Mg (hexagonal, calculated from elastic constants, elastic) by measurement -> Debye temperature 385.9 K
FePt (P4/mmm, L1_0) by measurement -> Debye temperature 340 K
Li by measurement -> Debye temperature 345 K
Fe (low-temperature limit, approximate) by measurement -> Debye temperature 470 K